As measured, CuCl (F-43m, zincblende, 40 K) is found to have a zone-centre LO phonon of 210 cm⁻¹. AlN (P63mc, wurtzite, E1, low temperature) was studied experimentally, and its zone-centre LO phonon equals 917 cm⁻¹. HgSe was studied experimentally, and its zone-centre LO phonon equals 180 cm⁻¹. As measured, ZnS0.816Se0.184 (lower of two LO modes) is found to have a zone-centre LO phonon of 226 cm⁻¹.